{"formula": "CaMg(CO3)2 (R-3, dolomite, adiabatic, isotropic average, 298 K)", "source": "experimental", "bulk modulus [GPa]": 94.9}
{"formula": "Mg1.74Fe0.26SiO4 (Imma, wadsleyite, adiabatic)", "source": "experimental", "bulk modulus [GPa]": 175.4}
{"formula": "C70 (rhombohedral, extrapolated from above 0.2 GPa, 296 K)", "source": "experimental", "bulk modulus [GPa]": 8.5}
{"formula": "Ca5(PO4)3OH (hydroxyapatite, isotropic polycrystalline average)", "source": "experimental", "bulk modulus [GPa]": 83.9}
{"formula": "Mg (140 K)", "source": "experimental", "bulk modulus [GPa]": 36.4}
{"formula": "MnO2 (pyrolusite, isothermal)", "source": "experimental", "bulk modulus [GPa]": 260}
{"formula": "Na3OBr (cubic)", "source": "experimental", "bulk modulus [GPa]": 58.6}
{"formula": "Cu", "source": "experimental", "bulk modulus [GPa]": 124}